## Mg2SiO4 (forsterite, for O, along c, 1548 to 1898 K)
Measured results
diffusion prefactor D0: 0.013 cm²/s